Laboratory data

According to lab measurements, GaAs (for Se, 1298 to 1473 K) has an activation energy of diffusion of 4.16 eV.
In the laboratory, ZnS (for In, 1023 to 1273 K) shows an activation energy of diffusion of 2.2 eV.
In the laboratory, Ge (electronically intrinsic, for Al, 827 to 1178 K) shows an activation energy of diffusion of 3.45 eV.
According to lab measurements, SiO2 (amorphous, for B) has an activation energy of diffusion of 3.82 eV.
In the laboratory, Si (amorphous, hydrogenated a-Si:H, approximate, varies with doping and time, for H) shows an activation energy of diffusion of 1.5 eV.
According to lab measurements, Al (for Al) has an activation energy of diffusion of 1.5 eV.
According to lab measurements, V (Im-3m, bcc, for V) has an activation energy of diffusion of 2.93 eV.
According to lab measurements, Fe (α, activation enthalpy of Snoek relaxation, for N) has an activation energy of diffusion of 0.796 eV.